Laboratory data

When Al2O3 (polycrystal, 98% dense, 99.5% pure, 300 K) is measured, the thermal conductivity is 0.36 W/(cm K).

When Al2O3 (polycrystal, 500 K) is measured, the thermal conductivity is 0.2 W/(cm K).

When BeO (712.4 K) is measured, the thermal conductivity is 0.614 W/(cm K).

Researchers measured NH4H2AsO4 (KH2PO4 type) and found that its thermal conductivity is 0.0043 W/(cm K).

When TiN (film, fcc) is measured, the thermal conductivity is 0.29 W/(cm K).

When C (diamond, 300 K) is measured, the thermal conductivity is 21.9 W/(cm K).

Researchers measured Al2O3 (ceramic, 99% Al2O3 ceramic, bulk density 3.90 g/cm3, 298 K) and found that its thermal conductivity is 0.314 W/(cm K).

When Sn (β (white tin)) is measured, the thermal conductivity is 0.64 W/(cm K).

When Be (at 273 or 293 K) is measured, the thermal conductivity is 1.8 W/(cm K).

Researchers measured Be (273 to 373 K) and found that its thermal conductivity is 1.675 W/(cm K).

When In (polycrystal, rolled and annealed foil, 150 um thick, 350 K) is measured, the thermal conductivity is 0.6 W/(cm K).

When SiC (P63mc, 3.5e+17 carriers per cm³, 6H, n-type, along c, 298 K) is measured, the thermal conductivity is 3.2 W/(cm K).

When Pb (80 K) is measured, the thermal conductivity is 0.407 W/(cm K).

When Al2O3 (ruby, ruby, about 0.05 wt% Cr2O3, 77 K) is measured, the thermal conductivity is 10 W/(cm K).

When W (purity at least 99.9%, 8 K) is measured, the thermal conductivity is 85.3 W/(cm K).

Researchers measured BeO (2290 K) and found that its thermal conductivity is 0.112 W/(cm K).